{"formula": "Co(NH3)6(PF6)2 (Fm-3m, K2PtCl6 type)", "source": "lab-measured", "unit cell": "a = 11.94 Å"}